Measurements on CoSi2 (CaF2 type) yield a melting point of 1330 °C. Measurements on HfN (Fm-3m, NaCl type) yield a melting point of 3390 °C. By experiment, one obtains for PbSiO3 a melting point of 770 °C. By experiment, one obtains for RbN3 a melting point of 321 °C. By experiment, one obtains for CrS (monoclinic) a melting point of 1570 °C. Measurements on HgCl2 yield a melting point of 275 °C. By experiment, one obtains for Pt0.852Co0.148 (liquidus, 5 wt% Co) a melting point of 1760 °C. By experiment, one obtains for Sb (rhombohedral) a melting point of 631 °C. By experiment, one obtains for Co (fcc) a melting point of 1490 °C. Measurements on Cr4B (orthorhombic) yield a melting point of 1750 °C. By experiment, one obtains for Cd(NO3)2(H2O)4 (congruent melting of the hydrate) a melting point of 60 °C. By experiment, one obtains for Nb2O5 (in air) a melting point of 1490 °C. By experiment, one obtains for BaBr2 (Pnma, PbCl2 type) a melting point of 854 °C. Measurements on H2 (solid) yield a melting point of -259 °C. Measurements on RuB (congruent) yield a melting point of 1500 °C. By experiment, one obtains for Mg2SiO4 (forsterite, congruent, approximate) a melting point of 1900 °C. By experiment, one obtains for Ba3(PO4)2 (approximate) a melting point of 1720 °C. By experiment, one obtains for Ta3B2 a melting point of 2040 °C. Measurements on Zn2SiO4 (R-3, willemite, congruent) yield a melting point of 1510 °C. By experiment, one obtains for Al4B2O9 (incongruent) a melting point of 1050 °C. By experiment, one obtains for Na2SO4(H2O)7 (incongruent, metastable, peritectic to anhydrous Na2SO4 and saturated solution) a melting point of 24 °C. By experiment, one obtains for Ca20LaF43 a melting point of 1450 °C. By experiment, one obtains for CaAl2O4 (monoclinic, incongruent) a melting point of 1600 °C. Measurements on Mg2Al4Si5O18 (α-cordierite) yield a melting point of 1470 °C. Measurements on H2SO4(H2O) yield a melting point of 9 °C. By experiment, one obtains for Th(WO4)2 (incongruent (peritectic)) a melting point of 1640 °C. By experiment, one obtains for FeAl (Pm-3m, B2) a melting point of 1300 °C. Measurements on NaPb yield a melting point of 368 °C. By experiment, one obtains for NiCl2 a melting point of 1000 °C. Measurements on MgFe2O4 (Fd-3m, spinel) yield a melting point of 1750 °C. By experiment, one obtains for K3Y(SO4)3 (incongruent (peritectic)) a melting point of 930 °C. Measurements on AlCl3 (above sublimation point, under own vapour pressure) yield a melting point of 192 °C.